Experiments find that CdSe (at 1060 nm, along c, 293 K) has a refractive index of 2.56. Experiment gives CaMgSiO4 (at 589 nm, monticellite, middle principal value) a refractive index of 1.662. Experiments find that KLiFeAl(OH)2Si3AlO10 (at 589 nm, zinnwaldite, least principal value) has a refractive index of 1.55. Experiments find that Ca4H(PO4)3(H2O)2.5 (at 589 nm, middle principal value, 298 K) has a refractive index of 1.583. Experiments find that KH2PO4 (at 694 nm, in the basal plane, 293 K) has a refractive index of 1.51. Experiments find that AlCl3(H2O)6 (at 589 nm, chloraluminite, in the basal plane) has a refractive index of 1.56. Experiment gives PbWO4 (at 589 nm, monoclinic, least principal value) a refractive index of 2.27. Experiments find that InSb (extrapolated to infinite wavelength) has a refractive index of 3.96.